Measured properties

[experimental] AgBr: cohesive energy = 477 kJ/mol